{"formula": "CsI (Pm-3m, CsCl type, Hill average of single-crystal elastic constants, elastic, 286 K)", "source": "experimental", "Debye temperature [K]": 116.4}
{"formula": "PbS (average over 20-260 K, calorimetric)", "source": "experimental", "Debye temperature [K]": 220}
{"formula": "La (Fm-3m, β, face-centered cubic)", "source": "experimental", "Debye temperature [K]": 146}
{"formula": "Co (resistivity)", "source": "experimental", "Debye temperature [K]": 380}
{"formula": "Mo (from specific heat at half the Dulong-Petit value, calorimetric)", "source": "experimental", "Debye temperature [K]": 380}
{"formula": "Ca (Debye-function fit to heat capacity data, calorimetric)", "source": "experimental", "Debye temperature [K]": 226}
{"formula": "La (low-temperature limit (0 K))", "source": "experimental", "Debye temperature [K]": 154}
{"formula": "K", "source": "experimental", "Debye temperature [K]": 90.6}
{"formula": "NbC0.83 (Nb6C5 superstructure, ordered, calorimetric)", "source": "experimental", "Debye temperature [K]": 391}
{"formula": "Mg (fitted where Cv is about half the Dulong-Petit value, calorimetric)", "source": "experimental", "Debye temperature [K]": 318}
{"formula": "LiF (effective value at T near half the Debye temperature, calorimetric)", "source": "experimental", "Debye temperature [K]": 680}
{"formula": "ZrCo2 (elastic)", "source": "experimental", "Debye temperature [K]": 420}